| compound | bulk modulus [GPa], measured |
|---|---|
| UO2 | 207 |